Laboratory data

Hg (solid, Debye fit near T/theta = 0.3, calorimetric) was studied experimentally, and its Debye temperature equals 100 K.
Cd (from compressibility, density and Poisson's ratio, isotropic, elastic) was studied experimentally, and its Debye temperature equals 168 K.
As measured, Sn (tetragonal, at T about half the Debye temperature, calorimetric) is found to have a Debye temperature of 140 K.
As measured, Hg (solid, fitted where Cv is about half the Dulong-Petit value, calorimetric) is found to have a Debye temperature of 100 K.
BaPt2Sb2 (polycrystal, monoclinic variant of CaBe2Ge2 type, calorimetric) was studied experimentally, and its Debye temperature equals 146 K.
NaCl (derived from measured elastic moduli at T, elastic, 600 K) was studied experimentally, and its Debye temperature equals 278 K.
Mg2SiO4 (Pnma, forsterite, from room-temperature mean sound velocity, elastic) was studied experimentally, and its Debye temperature equals 757 K.
As measured, Zn (calorimetric) is found to have a Debye temperature of 329 K.
Pt (from low-temperature heat capacity, calorimetric) was studied experimentally, and its Debye temperature equals 237 K.
As measured, Mg2SiO4 (β, from room-temperature mean sound velocity, elastic) is found to have a Debye temperature of 888 K.
As measured, Fe (from specific heat near T = half the Debye temperature, calorimetric) is found to have a Debye temperature of 460 K.
As measured, Ba8Ag5Ge41 is found to have a Debye temperature of 263 K.
Ti (from data between half the Debye temperature and the Debye temperature, calorimetric) was studied experimentally, and its Debye temperature equals 355 K.
C (graphite, low-temperature T^3 law, calorimetric) was studied experimentally, and its Debye temperature equals 420 K.
Gd (low temperature, calorimetric) was studied experimentally, and its Debye temperature equals 152 K.
NH4Br (Pm-3m, CsCl type, diffraction, 298 K) was studied experimentally, and its Debye temperature equals 164 K.
In (low-temperature limit, calorimetric) was studied experimentally, and its Debye temperature equals 108 K.
GaAs (F-43m, zincblende) was studied experimentally, and its Debye temperature equals 355 K.
GaAs (F-43m, zincblende, 300 K) was studied experimentally, and its Debye temperature equals 344 K.
ZnTe (F-43m, sphalerite, 0 K) was studied experimentally, and its Debye temperature equals 226 K.
Pb (Debye fit to specific heat over the temperature range, calorimetric, 14 to 573 K) was studied experimentally, and its Debye temperature equals 88 K.
As measured, Be (Debye fit near T/theta = 0.3, calorimetric) is found to have a Debye temperature of 940 K.
Ag2O was studied experimentally, and its Debye temperature equals 90 K.
C (Fd-3m, diamond, near 0 K, from T^3 law, calorimetric) was studied experimentally, and its Debye temperature equals 2230 K.